According to lab measurements, La2Ni2Mg (P4/mbm, Mo2FeB2 type) has a unit cell of c = 3.926 Å.

According to lab measurements, K2LiPdF6 (Fm-3m, cubic) has a unit cell of a = 8.154 Å.

In the laboratory, TiC0.6 shows a unit cell of a = 4.312 Å.

According to lab measurements, Rh3Sc (Pm-3m, Cu3Au type) has a unit cell of a = 3.9 Å.